| compound | Curie temperature [K], lab-measured |
|---|---|
| Ce2Fe12Co2B | 539 |
| Ho (ferromagnetic spiral (conical) to helical transition) | 20 |